Pr (Im-3m, β, bcc, phase stable above 1094 K) by measurement -> unit cell a = 4.13 Å
Pd2Si (P-62m, Fe2P type) by measurement -> unit cell a = 6.493 Å
LiNi0.333Co0.333Mn0.333O2 (trigonal) by measurement -> unit cell a = 2.862 Å, c = 14.251 Å
AgZn (P-3, ζ-AgZn type) by measurement -> unit cell a = 7.64 Å, c = 2.82 Å
As2O3 (arsenolite) by measurement -> unit cell a = 11.074 Å
Pb10Ge2P2Cr2O24F2 (P63/m, powder, apatite, nominal composition) by measurement -> unit cell a = 10.14 Å, c = 7.45 Å
Mn0.9593N0.0407 (δ (tetragonally distorted γ-Mn), quenched from 1000 C, face-centred tetragonal cell) by measurement -> unit cell a = 3.776 Å, c = 3.62 Å
AgIn5Te8 (I-4, polycrystal, thiogallate) by measurement -> unit cell a = 6.2 Å, c = 12.4 Å
O (γ, cubic, 50 K) by measurement -> unit cell a = 6.83 Å
PbF4 (I4/mmm) by measurement -> unit cell a = 4.247 Å, c = 8.028 Å
HfNa5As3 (Na5SiP3 type) by measurement -> unit cell a = 13.844 Å, b = 7.549 Å, c = 8.433 Å
LaPd2Ge2 (I4/mmm, CeAl2Ga2 type) by measurement -> unit cell a = 4.338 Å, c = 10.063 Å
Co3(VO4)2 (powder, orthorhombic) by measurement -> unit cell a = 8.31 Å, b = 11.49 Å, c = 6.03 Å
Ni5(OH)8.7Br1.3 (nickel hydroxybromide IV, green cobalt hydroxybromide type, disordered interlayer, mean composition) by measurement -> unit cell a = 3.05 Å
MnSb (P63/mmc, B8_1) by measurement -> unit cell a = 4.13 Å, c = 5.786 Å
VN0.72 (Fm-3m, δ, B1) by measurement -> unit cell a = 4.066 Å
Ca(NH2BH3)2(NH3) (monoclinic) by measurement -> unit cell a = 10.583 Å, b = 7.369 Å, c = 10.201 Å
K0.9Mn0.1Mg3Si3FeO10(OH)2 (phlogopite) by measurement -> unit cell a = 5.36 Å, b = 9.29 Å, c = 10.41 Å
Ca5(PO4)3(OH) (P63/m, apatite) by measurement -> unit cell a = 9.4 Å, c = 6.92 Å
La2CuO4 (orthorhombic Abma, Abma setting, 298 K) by measurement -> unit cell a = 5.406 Å, b = 5.357 Å, c = 13.145 Å
Nd4Ge3S12 (R3c, rhombohedral R3c, hexagonal axes) by measurement -> unit cell a = 19.24 Å, c = 7.98 Å
BaI2(H2O)6 by measurement -> unit cell a = 8.92 Å, c = 4.61 Å
SrCeO3 (orthorhombic distorted perovskite) by measurement -> unit cell a = 6.011 Å, b = 8.588 Å, c = 6.156 Å
Co (beta, hexagonal close-packed) by measurement -> unit cell a = 2.502 Å, c = 4.061 Å